- GaAs (with In0.5Ga0.5P): size of the valence band offset (measured) 0.24 eV
- SiO2 (PEALD SiO2, with GaN, GaN's edge is higher): size of the valence band offset (measured) 3.2 eV
- GaAs ((111) face, Ga-face (2x2) GaAs substrate, 13 A epitaxial Ge, with Ge): size of the valence band offset (measured) 0.5 eV
- SiC ((0001) face, type II, with GaN): size of the valence band offset (measured) 0.48 eV
- LaAlO3 (film, with Si): size of the valence band offset (measured) 3.2 eV
- ZnSe (film, (001) face, MBE ZnSe on GaAs, Zn-rich initial interface composition, with GaAs): size of the valence band offset (measured) 1.2 eV
- Al2O3 (film, ALD Al2O3 on PLD film, type I, with (Al0.5Ga0.5)2O3, (Al0.5Ga0.5)2O3's edge is higher): size of the valence band offset (measured) 0.33 eV
- SrTiO3 (with SrZrO3, SrTiO3's edge is higher): size of the valence band offset (measured) 0.5 eV
- InAs (7% lattice mismatch, with GaAs, InAs's edge is higher): size of the valence band offset (measured) 0.17 eV
- GaAs (with AlAs): size of the valence band offset (measured) 0.55 eV
- AlN (film, ECR MBE film, with GaN, GaN's edge is higher): size of the valence band offset (measured) 0.8 eV
- GaAs (with HfO2, GaAs's edge is higher): size of the valence band offset (measured) 2.1 eV
- InSb (with Ge): size of the valence band offset (measured) 0 eV
- GaSb (F-43m, zincblende, with AlSb, GaSb's edge is higher): size of the valence band offset (measured) 0.4 eV
- ZrO2 (with Si): size of the valence band offset (measured) 3 eV
- InP ((110) face, amorphous Ge on InP(110), with Ge, Ge's edge is higher): size of the valence band offset (measured) 0.64 eV